Laboratory data

[experimental] LuC2 (I4/mmm, CaC2 type, 297 K): unit cell = a = 3.563 Å, c = 5.964 Å
[experimental] Nb5Ge3 (P63/mcm, β, Mn5Si3 type): unit cell = a = 7.718 Å, c = 5.37 Å
[experimental] Sr2MnGaO5.025 (powder, brownmillerite-type): unit cell = a = 5.389 Å, b = 16.193 Å, c = 5.535 Å
[experimental] BaNb1.5Zr0.25O5.25 (tetragonal): unit cell = a = 12.67 Å, c = 4.017 Å
[experimental] DyCo4B (P6/mmm, CeCo4B type, 298 K): unit cell = a = 4.987 Å
[experimental] NbSe3 (monoclinic): unit cell = a = 10.006 Å, b = 3.478 Å, c = 15.626 Å
[experimental] Cd4GeSe6 (monoclinic): unit cell = c = 12.79 Å
[experimental] AuBa2Ca3Cu4O11: unit cell = a = 3.827 Å, b = 3.851 Å, c = 18.494 Å
[experimental] Cr2(MoO4)3 (powder, orthorhombic, Sc2(WO4)3 type, 673 K): unit cell = a = 9.258 Å, b = 12.732 Å, c = 9.177 Å
[experimental] Pt(NH3)2Cl4 (α): unit cell = a = 5.73 Å, c = 10.39 Å
[experimental] NiSb (P63/mmc, breithauptite): unit cell = a = 3.946 Å, c = 5.148 Å
[experimental] Ba3.14Bi2.39Sn0.61S8 (orthorhombic): unit cell = a = 12.448 Å, b = 4.314 Å, c = 28.786 Å
[experimental] Pb9Sb22S42 (P63, zinkenite): unit cell = a = 44.15 Å, c = 8.62 Å
[experimental] ThO2 (Fm-3m, fluorite type): unit cell = a = 5.586 Å
[experimental] Cu2GeTe3 (tetragonal): unit cell = a = 5.916 Å
[experimental] Ag2HgI4 (E3_1 type): unit cell = a = 6.35 Å
[experimental] PtZn2 (ζ, hexagonal): unit cell = a = 4.11 Å, c = 2.74 Å
[experimental] B2S3 (monoclinic): unit cell = a = 4.039 Å, b = 10.722 Å, c = 18.62 Å
[experimental] LaFeO3 (powder, orthorhombic perovskite, nanocrystalline, crystallite size about 29 nm): unit cell = a = 5.551 Å, b = 7.852 Å, c = 5.551 Å
[experimental] KCrF4 (powder, α, 298 K): unit cell = a = 15.759 Å, b = 7.447 Å, c = 18.359 Å
[experimental] EuOF (R-3m, rhombohedral): unit cell = a = 3.884 Å, c = 19.344 Å
[experimental] TaCl5 (monoclinic): unit cell = a = 18.3 Å, b = 17.98 Å, c = 5.886 Å
[experimental] MgMn2O4 (tetragonally distorted spinel, face-centred pseudo-cubic cell, 298 K): unit cell = c = 9.201 Å
[experimental] (Li(NH3)4)9Li3(Sn4)3(NH3)11: unit cell = a = 12.431 Å, b = 9.354 Å, c = 37.502 Å